Reported measurements

According to lab measurements, Hf0.0625Ta0.0625W0.0625Ir0.0625Re0.75 (I-43m, α-Mn type) has a superconducting temperature of 5.6 K.